Laboratory data

formula & method & unit cell \\
\hline
La1.06Fe4B4 (Fe-B sublattice subcell of composite structure, 298 K) & experiment & c = 3.87 Å \\